Reported measurements

## BeO (commercial packaging insulator)
Measured results
linear thermal expansion coefficient: 9 10⁻⁶/K